- YbBa2Cu3O7 (powder, Yb sublattice ordering): Néel temperature (lab-measured) 0.33 K
- Mn3Zn0.93N (polycrystal, antiperovskite, first-order transition): Néel temperature (lab-measured) 184 K
- Mn0.304Pd0.696: Néel temperature (lab-measured) 235 K
- FePS3 (first-order transition): Néel temperature (lab-measured) 120 K